When KMnF3 (Pm-3m, cubic perovskite, Hill average of single-crystal elastic constants, 298 K) is measured, the transverse speed of sound is 3 km/s.

Researchers measured MgO (periclase, VRH aggregate from single-crystal moduli, 298 K) and found that its transverse speed of sound is 6 km/s.

Researchers measured H2O (P63/mmc, ice Ih, 273.15 K) and found that its transverse speed of sound is 2 km/s.

Researchers measured MgO (Fm-3m, polycrystal, periclase, 307.6 K) and found that its transverse speed of sound is 6 km/s.

Researchers measured AgI (298 K) and found that its transverse speed of sound is 0.88 km/s.

When Au is measured, the transverse speed of sound is 1.2 km/s.

When GdAlO3 (perovskite, isotropic aggregate value) is measured, the transverse speed of sound is 4 km/s.

When SiO2 (quartz, fast shear wave, along a) is measured, the transverse speed of sound is 5.1 km/s.

Researchers measured SiO2 (quartz, isotropic polycrystalline average) and found that its transverse speed of sound is 4.1 km/s.

Researchers measured Fe2SiO4 (Pnma, olivine, Hill average from measured single-crystal elastic constants, 298 K) and found that its transverse speed of sound is 3.4 km/s.

When W (isotropic average) is measured, the transverse speed of sound is 2.9 km/s.

When Co2SiO4 (isotropic average from elastic moduli, 500 K) is measured, the transverse speed of sound is 3.6 km/s.